Ag (90 K) | experimental | resistivity 0.39 μΩ cm
Ti (film, thin film, differential resistivity) | experimental | resistivity 58 μΩ cm
Au (conductivity, low frequency, 298 K) | experimental | resistivity 2.4 μΩ cm
Al (623 K) | experimental | resistivity 6.4 μΩ cm
YB4 (high-purity crystal, along [100], 300 K) | experimental | resistivity 26 μΩ cm
Cu (electrical conductivity, 273 K) | experimental | resistivity 1.6 μΩ cm
Sc (hexagonal, printed as conductivity, 300 K) | experimental | resistivity 55 μΩ cm
Fe (approximate value, 298 K) | experimental | resistivity 9.8 μΩ cm